Experimental results

- Cu0.358Pd0.642 (25 wt% Cu, 300 K): resistivity (measured) 46.52 μΩ cm
- Au (film, 360 nm thick film on MgO, 95 K): resistivity (measured) 1 μΩ cm
- Pb (chemical lead): resistivity (measured) 21 μΩ cm
- Al (conductor-grade wire): resistivity (measured) 2.826 μΩ cm
- Rh (Fm-3m, fcc, 273 K): resistivity (measured) 4.35 μΩ cm
- Ho (P63/mmc, polycrystal, hcp, 298 K): resistivity (measured) 81 μΩ cm
- Pt0.908Ru0.092 (5% Ru taken as weight percent, 293 K): resistivity (measured) 31.5 μΩ cm
- Cu (given as conductivity): resistivity (measured) 1.68 μΩ cm